Reported measurements

Al2O3 (R-3c, corundum, 1000 K) | experimental | linear thermal expansion coefficient 8.1 10⁻⁶/K
Ca (Fm-3m, fcc, 200 K) | experimental | linear thermal expansion coefficient 20.6 10⁻⁶/K
MgO (298 K) | experimental | linear thermal expansion coefficient 10.4 10⁻⁶/K
Mo (rod sample of coating material, 323 to 723 K) | experimental | linear thermal expansion coefficient 5 10⁻⁶/K
Th (α, 298 to 773 K) | experimental | linear thermal expansion coefficient 12.6 10⁻⁶/K
Cl (solid, averaged over directions, 39 K) | experimental | linear thermal expansion coefficient 100 10⁻⁶/K
LiLuF4 (along a, 100 K) | experimental | linear thermal expansion coefficient 3 10⁻⁶/K
Ba0.5Sr0.5PrCo1.7Ni0.3O6 (double perovskite, oxygen-deficient (O6-delta), wide-range average, may include chemical expansion, 303 to 1173 K) | experimental | linear thermal expansion coefficient 19.7 10⁻⁶/K